| compound | standard entropy [J/(mol K)], measured |
|---|---|
| W (298.15 K) | 33 |
| Cu2O (cuprite, 298.15 K) | 92 |
| S (rhombic α) | 32 |
| Na3As (298.15 K) | 130 |
| KHF2 (298 K) | 104 |
| Nd (hcp, 298 K) | 71 |
| Hf (α hexagonal) | 44 |
| Te (trigonal) | 50 |
| SnSe (orthorhombic, 298 K) | 98 |
| K2CrO4 (298 K) | 200 |
| PtF6 (cubic, 298 K) | 243 |
| CrO2 (298 K) | 51 |
| Na2Al2Si6O16 (298 K) | 420 |
| Y (P63/mmc, hcp, 298 K) | 44 |
| CuCl (298 K) | 86 |
| Ni (298 K) | 30 |